Measured properties

Q: What heat of fusion has been measured for MnS?
A: 26 kJ/mol.

Task: give the experimental result for Au.
Answer: heat of fusion 13 kJ/mol

Task: give the experimental result for BaI2.
Answer: heat of fusion 28 kJ/mol

Q: What heat of fusion has been measured for Cu5Cd8?
A: 121 kJ/mol.

Task: give the experimental result for TbBr3.
Answer: heat of fusion 32 kJ/mol

Q: What heat of fusion has been measured for AgBr?
A: 9.1 kJ/mol.

Q: What heat of fusion has been measured for FeTiO3?
A: 91 kJ/mol.

Q: What heat of fusion has been measured for Mn (δ)?
A: 13 kJ/mol.

Q: What heat of fusion has been measured for Ag?
A: 11 kJ/mol.

Task: give the experimental result for Pd.
Answer: heat of fusion 17 kJ/mol

Q: What heat of fusion has been measured for InP (β)?
A: 63 kJ/mol.

Task: give the experimental result for Ar (solid).
Answer: heat of fusion 1.2 kJ/mol

Q: What heat of fusion has been measured for CaAl2Si2O8 (anorthite)?
A: 133 kJ/mol.

Q: What heat of fusion has been measured for TbBr3?
A: 38 kJ/mol.

Q: What heat of fusion has been measured for KOH?
A: 9.4 kJ/mol.

Task: give the experimental result for Ba.
Answer: heat of fusion 7.7 kJ/mol

Task: give the experimental result for NaAlSi3O8.
Answer: heat of fusion 64 kJ/mol

Q: What heat of fusion has been measured for FeI2?
A: 39 kJ/mol.

Q: What heat of fusion has been measured for CsO2?
A: 21 kJ/mol.

Q: What heat of fusion has been measured for Cl2 (solid)?
A: 6.6 kJ/mol.

Task: give the experimental result for Cu (fcc).
Answer: heat of fusion 13 kJ/mol

Q: What heat of fusion has been measured for Sn (I41/amd, β (white tin))?
A: 7.1 kJ/mol.

Task: give the experimental result for AlI3.
Answer: heat of fusion 16 kJ/mol

Task: give the experimental result for NaHSO4.
Answer: heat of fusion 17 kJ/mol